Reported measurements

## Th (α, chemical diffusion, for N, 1118 to 1763 K)
Experimental results
diffusion prefactor D0: 0.0021 cm²/s

## Ti (Im-3m, β, above about 1200 C, for Ni)
Experimental results
diffusion prefactor D0: 20 cm²/s

## Cr0.51Fe0.49 (polycrystal, for Fe, 1313 to 1673 K)
Experimental results
diffusion prefactor D0: 249 cm²/s

## Pr (polycrystal, β, for Cu, 1086 to 1187 K)
Experimental results
diffusion prefactor D0: 0.057 cm²/s

## Ti (β, chemical diffusion, dilute solute, for C, 1223 to 1423 K)
Experimental results
diffusion prefactor D0: 108 cm²/s

## V0.015Zr0.985 (polycrystal, for Zr, 1166 to 1480 K)
Experimental results
diffusion prefactor D0: 9.3e-05 cm²/s

## Th (polycrystal, β, for Re, 1663 to 1943 K)
Experimental results
diffusion prefactor D0: 0.00404 cm²/s

## Fe0.95V0.05 (polycrystal, for V, 1273 to 1723 K)
Experimental results
diffusion prefactor D0: 3 cm²/s

## Fe (γ, 3.0 at% C, for C, 1023 to 1573 K)
Experimental results
diffusion prefactor D0: 0.2 cm²/s

## Ni0.947W0.053 (for W, 1373 to 1568 K)
Experimental results
diffusion prefactor D0: 17 cm²/s

## NaCl (extrinsic, below 820 K, for Na)
Experimental results
diffusion prefactor D0: 1.6e-05 cm²/s

## Ti (α, for H, 500 to 1100 K)
Experimental results
diffusion prefactor D0: 0.033 cm²/s

## Ni (for H)
Experimental results
diffusion prefactor D0: 0.0069 cm²/s

## Pb (alloy initially 2 at% Sn, for Sn, 518 to 558 K)
Experimental results
diffusion prefactor D0: 4 cm²/s

## Cu (polycrystal, for Eu, 1023 to 1243 K)
Experimental results
diffusion prefactor D0: 1.17e-07 cm²/s

## CaTiSiO5 (titanite, 3He, implanted, for He)
Experimental results
diffusion prefactor D0: 0.0214 cm²/s

## SiC (for Cr)
Experimental results
diffusion prefactor D0: 0.228 cm²/s

## Cu0.855Al0.145 (polycrystal, for Cu, 1073 to 1313 K)
Experimental results
diffusion prefactor D0: 4.2 cm²/s

## Pd0.8Ag0.2 (dilute hydrogen, for H, 533 to 913 K)
Experimental results
diffusion prefactor D0: 0.00233 cm²/s

## Cu (for Ge, 975 to 1289 K)
Experimental results
diffusion prefactor D0: 0.397 cm²/s

## Mo (chemical diffusion, for N, 1773 to 2273 K)
Experimental results
diffusion prefactor D0: 0.003 cm²/s

## Au5Al2 (approximate, from intermetallic layer growth; techniques not mutually consistent, for Al, 594 to 672 K)
Experimental results
diffusion prefactor D0: 0.005 cm²/s

## Zr (Im-3m, polycrystal, β, second of two Arrhenius terms listed, for Mo, 1173 to 1908 K)
Experimental results
diffusion prefactor D0: 2.63 cm²/s

## Ti (Im-3m, polycrystal, β, higher-energy term of two listed, for P, 1223 to 1873 K)
Experimental results
diffusion prefactor D0: 5 cm²/s